Reported measurements

By experiment, one obtains for BaF2 (at luminescence peak, 220/300 nm) a refractive index of 1.5.
By experiment, one obtains for Eu2O3 (at 589 nm, 6-coordinate polymorph) a refractive index of 1.983.
By experiment, one obtains for Ca3Si2O7(H2O)3 (at 589 nm, afwillite, middle principal value) a refractive index of 1.6204.
By experiment, one obtains for NaAl(CO3)(OH)2 (at 589 nm, dawsonite, least principal value) a refractive index of 1.462.
By experiment, one obtains for GaAs (at 10600 nm) a refractive index of 3.2.
Measurements on K2SO4 (Pnma, at 589 nm, arcanite, orthorhombic, least principal value, 293 K) yield a refractive index of 1.4933.
Measurements on CaCl2 (Pnnm, at 589 nm, C35, least principal value) yield a refractive index of 1.6.
Measurements on Cs2Mg(SO4)2(H2O)6 (at 656.3 nm, monoclinic Tutton's salt, greatest principal value) yield a refractive index of 1.4892.